{"formula": "CrO2 (P42/mnm, powder, rutile, magnetocrystalline)", "source": "experimental", "magnetic anisotropy constant [MJ/m³]": 0.025}
{"formula": "Yb3Fe5O12 (K1, 298 K)", "source": "experimental", "magnetic anisotropy constant [MJ/m³]": -0.0005}